Measured properties

compound & method & Néel temperature [K] \\
\hline
CsO2 (probably antiferromagnetic) & experiment & 9.6 \\